Experimental results

According to lab measurements, Re (4 K) has a linear thermal expansion coefficient of 0.004 10⁻⁶/K.
According to lab measurements, C (graphite, highly oriented pyrolytic graphite, in the basal plane, 100 K) has a linear thermal expansion coefficient of -0.4 10⁻⁶/K.